Values from experiment

| formula | core-level binding energy [eV], lab-measured |
|---|---|
| AlF3 (α, Al 2s, charge reference C 1s 285 eV, for Al) | 121.8 |
| TaN (film, 4f7/2, after 40 s Ar+ sputtering, C 1s at 284.8 eV, for Ta) | 22.5 |
| PtAl2 (Pt 4f7/2, for Pt) | 72.1 |
| Li2CO3 (film, 1s, component of mixed surface layer on Li, LiAsF6 electrolyte, for Li) | 55.6 |
| WO3 (film, monoclinic, O 1s, lattice oxygen, nanosheet film decorated with Au nanoparticles, for O) | 530.3 |
| CdSO4 (S 2p, sulfate, for S) | 168.7 |
| PrOCl (Cl 2p main peak, before sputtering, C 1s at 284.6 eV, for Cl) | 198.7 |
| Fe3O4 (Fe 2p1/2, component in corrosion layer on steel, for Fe) | 724.4 |